Laboratory data

| formula | density [g/cm³], experimental |
|---|---|
| Ba7.65Ga14.51Si31.84 (Pm-3n, polycrystal, type-I clathrate, spark plasma sintered sample, 298 K) | 4.3 |
| Si2BC3N (amorphous, sintered at 1100 C and 5 GPa) | 2.8 |
| V20Nb20Mo20Ta20W20 (bcc) | 12 |
| Te (P3121, hexagonal A8) | 6.2 |
| BaZrO3 (perovskite type) | 6.2 |
| (NH4)2B4O7(H2O)4 (tetragonal, 298 K) | 1.6 |
| Zr2Si | 6 |
| PbCuAsS3 (Pmn21, seligmannite, calculated from cell) | 5.4 |
| Cu (electrolytic (ETP), typical value, 298 K) | 8.9 |
| Be3Al2Si6O18 (beryl, natural aquamarine or heliodor) | 2.7 |
| Tb4(SiS4)3 (monoclinic, calculated from X-ray cell) | 4.3 |
| CuLaSe2 (P21/c, monoclinic) | 6.7 |
| Na2Ge2Se5 (orthorhombic, first modification, experimental density) | 4 |
| MgGeO3 (ilmenite structure) | 5 |
| LiH (natural Li isotopes, 298 K) | 0.78 |
| NH4Br (solid, 298 K) | 2.4 |
| Mg2SiO4 (Pnma, forsterite, 298 K) | 3.2 |
| Ag (cubic close-packed) | 10 |
| HgSO4 (given as specific gravity) | 6.5 |
| Ni3Al (Pm-3m, L1_2) | 7.4 |
| Ni9BiTeS8 (P4/mmm, tellurohauchecornite) | 6.5 |
| Ca3Ga2N4 (β, tetragonal) | 4.2 |
| Ni3S4 (polydymite) | 4.8 |
| AlH3 (α) | 1.5 |